K2Co(SO4)2(H2O)6 (at 486 nm, monoclinic, middle principal value) | experimental | refractive index 1.4919
CaFe0.476Mg0.524(CO3)2 (R-3, at 589 nm, ankerite, along c) | experimental | refractive index 1.531
AlCl3 (at 589 nm) | experimental | refractive index 1.56
SnO2 (P42/mnm, at 589 nm, cassiterite, yellow light, along c) | experimental | refractive index 2.0934
Se (at 589 nm, trigonal (γ-Se), in the basal plane) | experimental | refractive index 3
CoAl2O4 (powder, at 589 nm, pigment) | experimental | refractive index 1.74
NiSO4(H2O)6 (at 589 nm, along c) | experimental | refractive index 1.4873
FeAsO4(H2O)2 (at 589 nm, greatest principal value) | experimental | refractive index 1.814
Hg2SO4 (at 589 nm, greatest principal value) | experimental | refractive index 2.21
Be3Al2Si6O18 (at 589 nm, beryl, approximate value, in the basal plane) | experimental | refractive index 1.581
Co2SiO4 (Imma, at 589 nm, beta (modified spinel), middle principal value) | experimental | refractive index 1.93
K2ZrSi6O15 (at 589 nm, dalyite, triclinic, greatest principal value) | experimental | refractive index 1.601
GdF3 (film, at 248 nm, depends on deposition conditions) | experimental | refractive index 1.63
MnCl2(H2O)2 (at 589 nm, greatest principal value, 293 K) | experimental | refractive index 1.666
CuSeO4(H2O)1 (at 589 nm, greatest principal value) | experimental | refractive index 1.752
ZnS (film, visible and near infrared) | experimental | refractive index 2.3